Reported measurements

## Y3Al5O12 (Ia-3d, at 1833 nm, garnet, approximate, 1% Nd-doped, at laser wavelength)
Measured results
refractive index: 1.8

## TlRh(SO4)2(H2O)12 (at 589 nm, alum)
Measured results
refractive index: 1.548

## S (at 535 nm, α, orthorhombic, greatest principal value)
Measured results
refractive index: 2.2754

## Be3Al2(SiO3)6 (P6/mcc, at 589.3 nm, beryl, in the basal plane)
Measured results
refractive index: 1.598